When Rb2Cr2O7 (at 589 nm, middle principal value) is measured, the refractive index is 1.74.
Researchers measured Si3N4 (amorphous, film, 300 K) and found that its refractive index is 2.
When Ca2SiO4 (at 589 nm, uniaxial positive form, along c) is measured, the refractive index is 1.738.
Researchers measured Pt(NH3)3Br2 (least principal value) and found that its refractive index is 1.685.